The accepted value for the forbidden gap of La2O2SO4 is 5.3 eV.

LaNiAl is a metal (E_g = 0 eV).

La5Ti2AgS5O7 is known to have a forbidden gap of around 2.2 eV.

LaCu6 has a forbidden gap of 0 eV. It is a metal.